Q: What density has been measured for Fe3O4 (Fd-3m, magnetite)?
A: 5000 kg/m³.

Q: What density has been measured for BeB6 (tetragonal)?
A: 2330 kg/m³.

Task: give the experimental result for Be (293 K).
Answer: density 1850 kg/m³

Task: give the experimental result for MgAl2O4 (Fd-3m, spinel, natural crystal).
Answer: density 3580 kg/m³

Q: What density has been measured for Cu (rounded engineering mean value, 293 K)?
A: 8900 kg/m³.

Q: What density has been measured for SnO2 (tetragonal, 293 K)?
A: 6950 kg/m³.

Task: give the experimental result for Mg(NO3)2(H2O)6 (298 K).
Answer: density 1640 kg/m³

Task: give the experimental result for Fe (Armco iron, 293.15 K).
Answer: density 7850 kg/m³

Q: What density has been measured for UO2 (Fm-3m, fluorite)?
A: 11000 kg/m³.

Q: What density has been measured for Cu (electrolytic copper)?
A: 8910 kg/m³.

Task: give the experimental result for Ni (commercially pure nickel (Ni 200), 299 K).
Answer: density 8900 kg/m³

Q: What density has been measured for As2Te3?
A: 6250 kg/m³.

Q: What density has been measured for Mg (298 K)?
A: 1740 kg/m³.

Task: give the experimental result for Sn (α-Sn, 274 K).
Answer: density 5760 kg/m³

Q: What density has been measured for Mn (approximate, 293 K)?
A: 7400 kg/m³.

Task: give the experimental result for Sb (R-3m, A7, alpha-arsenic type).
Answer: density 6600 kg/m³

Q: What density has been measured for LiBr (298 K)?
A: 3460 kg/m³.

Q: What density has been measured for Mn (800 K)?
A: 7110 kg/m³.

Task: give the experimental result for Cd (polycrystal, 500 K).
Answer: density 8470 kg/m³

Q: What density has been measured for Mn2.4Ga (tetragonal, from X-ray cell, 300 K)?
A: 6130 kg/m³.

Q: What density has been measured for CO2 (solid, solid at sublimation point, 194.75 K)?
A: 1560 kg/m³.

Task: give the experimental result for Cu.
Answer: density 8930 kg/m³

Q: What density has been measured for Na3AlF6 (cryolite, 298 K)?
A: 2900 kg/m³.

Q: What density has been measured for Fe3O4 (Fd-3m, magnetite, spinel type)?
A: 5200 kg/m³.

Task: give the experimental result for FeCl2 (298 K).
Answer: density 3160 kg/m³

Q: What density has been measured for Co (fcc, solid at the melting point)?
A: 8180 kg/m³.

Q: What density has been measured for B4C?
A: 2510 kg/m³.

Q: What density has been measured for KNO2 (298 K)?
A: 1920 kg/m³.

Task: give the experimental result for Fe2SiO4 (olivine, 298 K).
Answer: density 4400 kg/m³

Task: give the experimental result for Ho (100 K).
Answer: density 8820 kg/m³

Task: give the experimental result for P2O5 (three-dimensional framework form).
Answer: density 2900 kg/m³

Task: give the experimental result for Bi2Al4O9 (Pbam).
Answer: density 6220 kg/m³